Values from experiment

Researchers measured Li2SO4(H2O) (monoclinic, 298 K) and found that its piezoelectric coefficient d16 is -4.2 pC/N.